For Ta4AlC3, the bandgap is zero.

It takes around 3.87 eV to lift an electron across the bandgap of LaTa3O9.

SmTaO4 (Eg = 3.68 eV) is a wide-gap material.

SnTa3 is a metal, with no bandgap.